By experiment, one obtains for Pt0.678Rh0.322 a melting point of 1900 °C.
By experiment, one obtains for LuCl3 (monoclinic) a melting point of 892 °C.
Measurements on MoO2Cl2 (in a sealed tube) yield a melting point of 184 °C.
Measurements on KVO3 yield a melting point of 522 °C.
By experiment, one obtains for KCl a melting point of 773 °C.
By experiment, one obtains for PBr4F a melting point of 87 °C.
Measurements on NaClO3 (P213, G0_3) yield a melting point of 255 °C.
Measurements on TeF6 yield a melting point of -38 °C.
Measurements on KTaOCl4 yield a melting point of 625 °C.
By experiment, one obtains for SnS a melting point of 881 °C.
By experiment, one obtains for Te a melting point of 452 °C.
By experiment, one obtains for Ag3InCl6 a melting point of 388 °C.